Values from experiment

When Al2O3 (film, ALD Al2O3, with Al0.25Ga0.75N) is measured, the size of the conduction band offset is 1.8 eV.

When Cu2S (with CdS) is measured, the size of the conduction band offset is 0 eV.

Researchers measured GaN ((0001) face, InN on GaN(0001), with InN) and found that its size of the conduction band offset is 1.68 eV.

When HfO2 (film, with Si, HfO2's edge is higher) is measured, the size of the conduction band offset is 1.2 eV.

Researchers measured CdS ((100) face, crystalline CdS on InP(100), with InP) and found that its size of the conduction band offset is 0.3 eV.

When Ga2O3 (C2/m, β, AlN by plasma-enhanced CVD, with AlN) is measured, the size of the conduction band offset is 0.58 eV.

When Si ((111) face, average value, with SrF2) is measured, the size of the conduction band offset is 1.8 eV.

Researchers measured In0.52Al0.48As (lattice matched to InP, with In0.53Ga0.47As, In0.52Al0.48As's edge is higher) and found that its size of the conduction band offset is 0.48 eV.

Researchers measured Al2O3 (film, ALD film, with GaN, Al2O3's edge is higher) and found that its size of the conduction band offset is 2 eV.

Researchers measured Ge (n-N isotype heterojunction, with Si) and found that its size of the conduction band offset is 0.15 eV.

When Si (thermally oxidized silicon, approximate, with SiO2, SiO2's edge is higher) is measured, the size of the conduction band offset is 3.2 eV.

When GaAs (p+-GaAs on n-4H-SiC, surface-activated bonding, annealed at 300 °C, with SiC, 298 K) is measured, the size of the conduction band offset is 0.16 eV.

When GaN (with SiO2) is measured, the size of the conduction band offset is 3.2 eV.

Researchers measured Ge (n-Ge on p-Si heterojunction, with Si, 298 K) and found that its size of the conduction band offset is 0.222 eV.

When (La2O3)0.5(SiO2)0.5 (film, pulsed laser deposited film, with GaN, (La2O3)0.5(SiO2)0.5's edge is higher) is measured, the size of the conduction band offset is 1.4 eV.

Researchers measured Ga2O3 (C2/m, β, AlN by CVD, with AlN) and found that its size of the conduction band offset is 1.39 eV.

When In0.53Ga0.47As (lattice-matched to InP, with In0.52Al0.48As, In0.52Al0.48As's edge is higher) is measured, the size of the conduction band offset is 0.52 eV.

When ZnO (ZnO nanosheets on rutile TiO2 nanowires, with TiO2, ZnO's edge is higher) is measured, the size of the conduction band offset is 0.1 eV.

When HfO2 (assuming a gap of 5.8 eV, with Si, HfO2's edge is higher) is measured, the size of the conduction band offset is 1.3 eV.

When Al0.39Ga0.61As (with GaAs) is measured, the size of the conduction band offset is 0.31 eV.

When TiO2 (amorphous, film, with Si, TiO2's edge is higher) is measured, the size of the conduction band offset is 0.1 eV.

When (Al0.5Ga0.5)2O3 (β, ALD Al2O3, type I, with Al2O3, Al2O3's edge is higher) is measured, the size of the conduction band offset is 0.92 eV.

Researchers measured InN (derived from XPS valence band offset, type-I, with AlN, AlN's edge is higher) and found that its size of the conduction band offset is 4 eV.

When Al0.9Ga0.1As (with GaAs) is measured, the size of the conduction band offset is 0.2 eV.

When AlAs (average over several interfaces, amorphous or crystalline Ge, with Ge, AlAs's edge is higher) is measured, the size of the conduction band offset is 0.67 eV.

When Zn0.53Cd0.47Se (film, from quantum well transitions fitted with envelope function model, with Zn0.13Mg0.87Se, Zn0.13Mg0.87Se's edge is higher, 298 K) is measured, the size of the conduction band offset is 1.12 eV.

When Al0.48In0.52As (with In0.53Ga0.47As, Al0.48In0.52As's edge is higher) is measured, the size of the conduction band offset is 0.5 eV.

Researchers measured ZnTe (amorphous Si on cleaved ZnTe, with Si, ZnTe's edge is higher) and found that its size of the conduction band offset is 0.3 eV.

When CdSe (amorphous Ge on cleaved CdSe, staggered gaps, with Ge) is measured, the size of the conduction band offset is 0.23 eV.

When In0.53Ga0.47As (with Al0.52In0.48As, Al0.52In0.48As's edge is higher) is measured, the size of the conduction band offset is 0.5 eV.

When Al2O3 (film, atomic layer deposited oxide with 7.0 eV gap, with Si, Al2O3's edge is higher) is measured, the size of the conduction band offset is 2.2 eV.

When GaSb (with AlSb) is measured, the size of the conduction band offset is 0.5 eV.